Reported measurements

Experiments find that BN (F-43m, zincblende, 300 K) has an electronic permittivity of 4.5.
Experiment gives NaCl (Fm-3m, halite, above 10^12 Hz) an electronic permittivity of 2.4.
Experiment gives SiC (P63mc, 4H, in the basal plane) an electronic permittivity of 6.6.
Experiment gives Bi2Te3 (from oscillator fit, free-carrier term separated, in the basal plane, 298 K) an electronic permittivity of 80.
Experiments find that LiNbO3 (in the basal plane) has an electronic permittivity of 5.1.
Experiment gives CsF (square of refractive index, labelled sodium D line) an electronic permittivity of 2.2.
Experiment gives Ba0.5Sr0.5TiO3 (film, square of refractive index, film deposited at 0% OMR, 298 K) an electronic permittivity of 5.4.
Experiments find that TiO2 (P42/mnm, rutile, square of refractive index, along c) has an electronic permittivity of 8.4.
Experiment gives Pb0.25Sn0.75Te (Fm-3m, 6.5e+20 carriers per cm³, NaCl type, p-type, Drude fit, 300 K) an electronic permittivity of 36.
Experiments find that ZnSe has an electronic permittivity of 5.9.
Experiments find that AgF (low temperature) has an electronic permittivity of 3.
Experiment gives Ga0.79In0.21As (polycrystal, 300 K) an electronic permittivity of 10.
Experiments find that HgS (synthetic crystal, in the basal plane, 300 K) has an electronic permittivity of 6.2.
Experiments find that CrSi2 has an electronic permittivity of 28.
Experiments find that C70 (fullerene solid, zero-energy limit from electron energy loss) has an electronic permittivity of 3.8.
Experiment gives SiO2 (amorphous, film) an electronic permittivity of 2.2.